Measurements on SiO2 (amorphous, fused silica, dry, dried soot, Type IIIb) yield a Abbe number of 68.